Lutetium(III) nitride is a semiconductor with a gap of approximately 1.6 eV. LuAl3 has a gap of 0 eV. It is a metal.